Reported measurements

NiCl2(H2O)4 (298.15 K) | experimental | formation enthalpy -362.5 kcal/mol
B2S3 (amorphous, glass, 298.15 K) | experimental | formation enthalpy -58.4 kcal/mol
CsMnCl3 (CsMnCl3-I, rhombohedral, 298 K) | experimental | formation enthalpy -228.8 kcal/mol
AlF3 (298 K) | experimental | formation enthalpy -355.8 kcal/mol
SnO (298 K) | experimental | formation enthalpy -66.9 kcal/mol
Mn2O3 (Sc2O3 type, 298 K) | experimental | formation enthalpy -228.7 kcal/mol
Mn3(PO4)2 (298 K) | experimental | formation enthalpy -756 kcal/mol
SnS (298 K) | experimental | formation enthalpy -25.3 kcal/mol
MnO2 | experimental | formation enthalpy -119.6 kcal/mol
BaAl4 (298 K) | experimental | formation enthalpy -28 kcal/mol
CaCl2(CaO)3 (298 K) | experimental | formation enthalpy -654 kcal/mol
MnSiO3 (298 K) | experimental | formation enthalpy -302 kcal/mol
NiSe1.25 (298 K) | experimental | formation enthalpy -19.85 kcal/mol
AgI (hexagonal) | experimental | formation enthalpy -14.9 kcal/mol
VF3 (298 K) | experimental | formation enthalpy -319 kcal/mol
FeP2 (298 K) | experimental | formation enthalpy -46 kcal/mol